Sr2B11O16(OH)5(H2O) (Cc, veatchite) | lab-measured | density 2.62 g/cm³
KAlSi3O8 (orthoclase, natural mineral) | lab-measured | density 2.54 g/cm³
NH4ClO4 (orthorhombic, 298 K) | lab-measured | density 1.95 g/cm³
Cu8SiS6 (orthorhombic, calculated from X-ray cell) | lab-measured | density 5.15 g/cm³